Values from experiment

formula, source, not stated hardness [GPa]
"TiB2 (ceramic, hot hardness, 473 K)", experimental, 14.7